Experimental results

composition	unit cell (measured)
PrOCl (P4/nmm, PbFCl type, 298 K)	a = 4.051 Å, c = 6.802 Å
GaAs (F-43m, zincblende, 298 K)	a = 5.65 Å
(NH4)2MoO2S2 (monoclinic)	a = 11.376 Å, b = 7.3 Å, c = 10.923 Å
Mg6Cr2(OH)16(CO3)(H2O)4 (R-3m, stichtite)	a = 6.19 Å, c = 46.47 Å